compound, source, electron mobility [cm²/(V s)]
"GaN (film, 1.7e+16 carriers per cm³, undoped, MBE-grown layer, Hall)", lab-measured, 202
"CdS (7e+15 carriers per cm³, n-type, compensated, Hall, 300 K)", lab-measured, 315
"InN (F-43m, film, 2.1e+19 carriers per cm³, zincblende, optical mobility from plasmon broadening, using calculated effective mass)", lab-measured, 835
"InP (doping 1e16 cm-3, 300 K)", lab-measured, 3200
"Al0.04Ga0.96As (film, 4e+15 carriers per cm³, n-type, OMVPE epitaxial layer, Hall, 300 K)", lab-measured, 5200
"Hg0.78Cd0.22Te (film, approximate, epitaxial layer on CdZnTe, 80 K)", lab-measured, 150000
LiInSe2, lab-measured, 137
"InAs (F-43m, zincblende, 300 K)", lab-measured, 27000
"In2O3 (film, 7e+20 carriers per cm³, Sn-doped, RF sputtered, approximate)", lab-measured, 40
"Mg2Si (approximate, Hall, 300 K)", lab-measured, 125
"HgIn2S4 (Fd-3m, spinel, rough value, 298 K)", lab-measured, 2
"GaN (film, n-type above 1e18 cm-3, nominally undoped, MBE on c-plane sapphire, Bi surfactant, coalesced grains, Hall)", lab-measured, 73
"CsBi4Te6 (1.5e+19 carriers per cm³, n-type, doped with 1.0% Te, Hall, 267 K)", lab-measured, 415
"GaN (film, 1e+16 carriers per cm³, cubic, undoped, MOCVD-grown with NH3)", lab-measured, 70
"ZnO (film, 5.1e+19 carriers per cm³, Al-doped, sputtered at 10 W, Hall, 298 K)", lab-measured, 2.62
"In0.53Ga0.47As (F-43m, zincblende, undoped, 300 K)", lab-measured, 14000